Measurements on LaN (Fm-3m, NaCl type, for La-N) yield a bond length of 2.63 Å. Measurements on YSF (P63/mmc, hexagonal β, Y(1)-S, six-coordinate Y, for Y-S) yield a bond length of 2.752 Å. By experiment, one obtains for Sr(N3)2 (Fddd, four nearest of eight neighbours, for Sr-N) a bond length of 2.63 Å. By experiment, one obtains for LaC2 (tetragonal, within C2 pair, for C-C) a bond length of 1.303 Å. By experiment, one obtains for GaSb (for Ga-Sb) a bond length of 2.65 Å. Measurements on Na4OI2 (I4/mmm, anti-K2NiF4 type, for Na-O) yield a bond length of 2.278 Å. By experiment, one obtains for LaB6 (Pm-3m, CaB6 type, within B6 octahedra, for B-B, 298 K) a bond length of 1.766 Å. By experiment, one obtains for KNaPt(CN)4(H2O)3 (intrachain Pt-Pt spacing, for Pt-Pt) a bond length of 3.26 Å. By experiment, one obtains for CuSO4(H2O)5 (water H2O(8), second H, for O-H) a bond length of 0.94 Å. By experiment, one obtains for In2Mo15Se19 (R-3c, shortest Mo-Mo distance, within Mo triangle, for Mo-Mo) a bond length of 2.673 Å. Measurements on NiBr2(H2O)2 (for Ni-Br) yield a bond length of 2.6 Å. Measurements on KSbF3NO3 (Pbca, orthorhombic, shortest of three, for Sb-F) yield a bond length of 1.93 Å. By experiment, one obtains for Li2S (for Li-S) a bond length of 2.48 Å. Measurements on Th3Pd5 (hP8-Th3Pd5 type, shortest, for Th-Pd) yield a bond length of 2.933 Å. Measurements on Bi2Se3 (R-3m, tetradymite, shorter of two Bi-Se distances, for Bi-Se) yield a bond length of 2.85 Å. By experiment, one obtains for KHS (R-3m, rhombohedral, for K-S) a bond length of 3.31 Å. Measurements on LiF (rock salt, for Li-F) yield a bond length of 2.01 Å. Measurements on ZrBr3 (for Zr-Br) yield a bond length of 2.676 Å. Measurements on Li3Fe(MoO4)3 (Pnma, shortest Li(2)-O, trigonal prismatic Li site, for Li-O) yield a bond length of 2.14 Å. By experiment, one obtains for Th2S3 (Pnma, Sb2S3 type, mean of the nearest Th-S distances, for Th-S) a bond length of 2.9 Å. By experiment, one obtains for RbAlSi3O8 (mean over T2 tetrahedron, disordered Si/Al, for (Si,Al)-O) a bond length of 1.632 Å. Measurements on Mg3(PO4)2(H2O)22 (mean over PO4 tetrahedra, for P-O) yield a bond length of 1.545 Å. By experiment, one obtains for CaAl2Si2O8 (anorthite, mean of four bonds, tetrahedral Al site mzi0, for Al-O) a bond length of 1.745 Å. By experiment, one obtains for NiSe2 (Pa-3, pyrite, for Ni-Se) a bond length of 2.48 Å. By experiment, one obtains for NdTe (Fm-3m, NaCl type (B1), for Nd-Te) a bond length of 3.13 Å. Measurements on SiO2 (amorphous, vitreous, first maximum of radial distribution, for Si-O) yield a bond length of 1.58 Å. By experiment, one obtains for PbTiO3 (tetragonal perovskite, shortest of the Pb-O distances, for Pb-O) a bond length of 2.53 Å. Measurements on Pb0.45Ca0.55Fe0.5(Nb0.8Ta0.2)0.5O3 (ceramic, perovskite, average B-site to oxygen distance, for Fe/Nb/Ta-O) yield a bond length of 1.9686 Å. Measurements on NaBSi3O8 (reedmergnerite, mean over T1m tetrahedron, for Si-O) yield a bond length of 1.61 Å. By experiment, one obtains for (NH4)2InCl5(H2O) (for In-Cl) a bond length of 2.58 Å. By experiment, one obtains for Mg(ClO2)2(H2O)6 (P42mc, Cl(2) site, for Cl-O) a bond length of 1.607 Å. Measurements on KH2PO4 (average P-O bond length, for P-O) yield a bond length of 1.538 Å.